Values from experiment

## Cd (volume diffusion, for Cd)
Lab-measured results
diffusion prefactor D0: 0.1 cm²/s